Laboratory data

Experiments find that TiCo2 (P63/mmc, C36, Co-rich) has a unit cell of a = 4.73 Å, c = 15.41 Å. Experiment gives Rb2Mo3O10 (K2Mo3O10 type) a unit cell of a = 14.19 Å, b = 8.12 Å, c = 9.23 Å. Experiment gives CuErSe2 (P-3, trigonal) a unit cell of a = 4.043 Å, c = 6.456 Å. Experiments find that Si3N4 (α) has a unit cell of a = 7.766 Å.